Measured properties

According to lab measurements, HgTe (F-43m, zincblende, 298 K) has a gap (negative if inverted) of -0.14 eV.
In the laboratory, HgTe (77 K) shows a gap (negative if inverted) of -0.252 eV.
According to lab measurements, Cd3As2 (tetragonal, approximate value) has a gap (negative if inverted) of -0.1 eV.
In the laboratory, HgTe (semimetal, bands overlap, 0 K) shows a gap (negative if inverted) of -0.3 eV.